Li0.5Fe2.5O4 (spinel, along [100]) by measurement -> saturation magnetostriction -26 10⁻⁶
Fe0.934V0.066 (along [100], 293 K) by measurement -> saturation magnetostriction 28 10⁻⁶
(CoO)0.48(Fe2O3)0.52 (polycrystal, 298 K) by measurement -> saturation magnetostriction -110 10⁻⁶
Fe81Co9Zr10 (amorphous) by measurement -> saturation magnetostriction 11 10⁻⁶